Laboratory data

formula	transverse speed of sound (experimental) [km/s]
MgO (particle motion along [1-10], along [001], 296 K)	6.5954
KCl (along [100], 298 K)	1.77
Tb	1.69
KI (Fm-3m, rock salt, Hill average of single-crystal constants, 295 K)	1.382
Mg0.85Fe0.15SiO3 (orthopyroxene, displacement along [010], along [001])	4.99
Al (isotropic medium value, 298 K)	3.12
Mg2SiO4 (β-phase, isotropic average from elastic moduli, 298 K)	5.73
ZnO (along 39° rotated Y)	3.24
SmAlO3 (perovskite, isotropic aggregate)	4.14
Mg1.86Fe0.14SiO4 (olivine, displacement along [100], along [010])	4.886
MgAl7O11.5 (Fd-3m, polycrystal, spinel, Hill average from single-crystal data)	5.66
Zr0.92Y0.16O2.08 (Fm-3m, fluorite, Hill average of single-crystal elastic constants, 298 K)	3.741